As measured, SiC (P63mc, 6H, donor, shallowest level, for N) is found to have a defect level below the conduction band of 85 meV.
As measured, CdTe (film, donor, substitutional, n-type conducting film, for In, 1.6 K) is found to have a defect level below the conduction band of 14.8 meV.
Si (donor, valley-orbit split excited 1s(E) state, for Sb) was studied experimentally, and its defect level below the conduction band equals 30.6 meV.
As measured, GaP (donor, P site, for Li) is found to have a defect level below the conduction band of 91 meV.
SiC (P63mc, 4H, donor, hexagonal Si site, for P) was studied experimentally, and its defect level below the conduction band equals 60 meV.
Ge (donor, substitutional, at liquid-helium temperature, for Sb) was studied experimentally, and its defect level below the conduction band equals 10.2 meV.
GaN (film, donor, thermal activation energy at donor concentration 7.4e17 cm-3, for Si) was studied experimentally, and its defect level below the conduction band equals 12 meV.
SiC (P63mc, 6H, donor, cubic site, for P) was studied experimentally, and its defect level below the conduction band equals 130 meV.
As measured, Hg0.61Cd0.39Te (donor, As on Hg site, for As) is found to have a defect level below the conduction band of 8.5 meV.
Ga2O3 (β, acceptor, semi-insulating Fe-doped, charge neutrality fit above 400 K, for Fe) was studied experimentally, and its defect level below the conduction band equals 860 meV.
CuInSe2 (donor, for Se vacancy) was studied experimentally, and its defect level below the conduction band equals 60 meV.
As measured, GaP (F-43m, zincblende, donor, for Te) is found to have a defect level below the conduction band of 89.8 meV.
As measured, Si (donor, one of three S-H shallow donors, for sulfur-hydrogen complex) is found to have a defect level below the conduction band of 92 meV.
Si (donor, excited state 3p±, for Sb) was studied experimentally, and its defect level below the conduction band equals 3 meV.
SiC (P63mc, 4H, donor, cubic site, for N) was studied experimentally, and its defect level below the conduction band equals 124 meV.
As measured, SiC (P63mc, 4H, donor, dopant activation energy, ion-implanted, for N) is found to have a defect level below the conduction band of 50 meV.